Experimental results

According to lab measurements, LiNbO3 (at 1064 nm, in the basal plane) has a refractive index of 2.237.

In the laboratory, CaF2 (polycrystal, approximate, over main infrared transmission range) shows a refractive index of 1.4.

According to lab measurements, Cr (at 600 nm, polished bulk metal) has a refractive index of 3.64.

According to lab measurements, BiOCl (P4/nmm, at 589 nm, bismoclite, in the basal plane) has a refractive index of 2.15.

According to lab measurements, ZnS (film, infrared region) has a refractive index of 2.2.

According to lab measurements, MgAl2O4 (Fd-3m, at 589 nm, spinel, natural gem spinel) has a refractive index of 1.717.

In the laboratory, Se (at 10000 nm, trigonal, constant from 9 to 23 um, along c, 300 K) shows a refractive index of 3.58.

According to lab measurements, ZnTe (film, at 600 nm, evaporated layer) has a refractive index of 3.2.

In the laboratory, Na6MgB24O40(H2O)22 (at 589 nm, rivadavite, middle principal value) shows a refractive index of 1.481.

According to lab measurements, BaCrO4 (Pnma, at 589 nm, greatest principal value) has a refractive index of 1.96.

According to lab measurements, Al2O3 (ceramic, α) has a refractive index of 1.77.

In the laboratory, LiAlSi2O6 (at 589 nm, spodumene, middle principal value) shows a refractive index of 1.662.